- Co0.57Ga0.43 (quenched sample): Curie temperature (experimental) 80 K
- NdOs2: Curie temperature (experimental) 22 K
- SmFe4P12 (filled skutterudite): Curie temperature (experimental) 1.5 K
- La0.7Sr0.3MnO3 (ceramic): Curie temperature (experimental) 380 K
- Fe0.5Mn0.1Al0.4 (powder, disordered bcc, extrapolated to zero mean hyperfine field; re-entrant spin glass below about 30 K): Curie temperature (experimental) 215 K
- La0.55Eu0.15Ba0.3MnO3: Curie temperature (experimental) 298 K
- Nd (Fm-3m, fcc, from susceptibility peak): Curie temperature (experimental) 29 K
- Fe6(OH)12CO3(H2O)3 (green rust, x = 1/3, ferrimagnetic ordering, synthetic): Curie temperature (experimental) 5 K
- Ni0.76Rh0.24: Curie temperature (experimental) 273 K
- PrGa: Curie temperature (experimental) 32 K
- La0.70Sr0.30MnO3 (rhombohedral perovskite): Curie temperature (experimental) 369 K
- GaMo4Se8 (polycrystal, anomaly in M(T) at 500 Oe): Curie temperature (experimental) 27.5 K
- YNd2Fe5O12 (Ia-3d, garnet): Curie temperature (experimental) 550 K
- Ba2Mg2Fe28O46 (X-type hexaferrite): Curie temperature (experimental) 748 K
- La0.55Ce0.2Ca0.25MnO3: Curie temperature (experimental) 213 K
- Y3Fe5O12 (Ia-3d, garnet): Curie temperature (experimental) 552.5 K